Experiment gives ZnTe (F-43m, zincblende, direct gap) a temperature slope of the gap of -0.52 meV/K.